By experiment, one obtains for Te (298 K) a standard entropy of 50 J/(mol K).

Measurements on SrUO4 (α, 298.15 K) yield a standard entropy of 153 J/(mol K).

By experiment, one obtains for MnWO4 (monoclinic, 298 K) a standard entropy of 135 J/(mol K).

By experiment, one obtains for Cr23C6 (cubic, 298 K) a standard entropy of 612 J/(mol K).

Measurements on HgI2 (red) yield a standard entropy of 181 J/(mol K).

Measurements on V2O4 (298 K) yield a standard entropy of 97 J/(mol K).

By experiment, one obtains for CaI2 (298 K) a standard entropy of 145 J/(mol K).

By experiment, one obtains for NbCl5 (298 K) a standard entropy of 210 J/(mol K).

By experiment, one obtains for TiBr4 (cubic) a standard entropy of 241 J/(mol K).

Measurements on Cr23C6 (S298 - S0, without zero-point entropy, 298 K) yield a standard entropy of 610 J/(mol K).

Measurements on MnO2 (298 K) yield a standard entropy of 53 J/(mol K).

By experiment, one obtains for Ag2MoO4 a standard entropy of 213 J/(mol K).

By experiment, one obtains for S (β monoclinic, 298 K) a standard entropy of 33 J/(mol K).

By experiment, one obtains for ThSi (298 K) a standard entropy of 63 J/(mol K).

Measurements on NaBH4 (298.15 K) yield a standard entropy of 101 J/(mol K).

Measurements on NaAlCO3(OH)2 (dawsonite, 298.15 K) yield a standard entropy of 132 J/(mol K).